Values from experiment

composition, source, refractive index
"La(OH)3 (at 589 nm, greatest principal value)", measured, 1.768
"TiO2 (film, at 600 nm)", measured, 2.75
"BaB2O4 (at 1064 nm, in the basal plane)", measured, 1.6544
"Na8Al6Si6O24(SO4) (at 589 nm, nosean, sodalite type)", measured, 1.495